CdS (hexagonal 6mm) was studied experimentally, and its piezoelectric coefficient e33 equals 0.44 C/m².